Laboratory data

## SbCl3
Measured results
melting point: 73.04 °C

## YC
Measured results
melting point: 1949 °C

## Cr5Si3 (I4/mcm, D8m, W5Si3 type)
Measured results
melting point: 1600 °C

## HClO4(H2O)3.5 (α)
Measured results
melting point: -33.5 °C

## VSi2 (P6222, C40)
Measured results
melting point: 1673 °C

## Cu2GeSe3 (I-42d, chalcopyrite)
Measured results
melting point: 788 °C

## SnI4
Measured results
melting point: 144.2 °C

## AgGaS2 (I-42d, chalcopyrite)
Measured results
melting point: 1020 °C

## Au (defined temperature-scale fixed point)
Measured results
melting point: 1063 °C

## MgO (cubic)
Measured results
melting point: 2800 °C

## Co (nitrogen gas thermometer scale)
Measured results
melting point: 1489.8 °C

## LaAlO3 (rhombohedral perovskite)
Measured results
melting point: 2040 °C

## Ba3Y2WO9 (cubic)
Measured results
melting point: 1470 °C

## PCl5 (also sublimes at 160 C)
Measured results
melting point: 160 °C

## Ba5Al3F19 (congruent)
Measured results
melting point: 1010 °C

## ZnS (hexagonal)
Measured results
melting point: 1718 °C

## S
Measured results
melting point: 112 °C

## Fe3P
Measured results
melting point: 1166 °C

## Mn(NO3)2(H2O)3
Measured results
melting point: 34.81 °C

## RbN3
Measured results
melting point: 321 °C

## Lu
Measured results
melting point: 1654 °C

## CuCl
Measured results
melting point: 434 °C

## V6Ga7 (gamma (gamma-brass related, bcc), incongruent)
Measured results
melting point: 1110 °C

## TiO2
Measured results
melting point: 1870 °C